compound	breakdown field (measured) [MV/cm]
NaBr (optical-frequency field, bulk, uncertain up to 50%)	5.7
Si (Fd-3m, diamond, not intentionally doped, 300 K)	0.3
C (diamond, from Schottky barrier diodes)	7.7
GaAs	0.5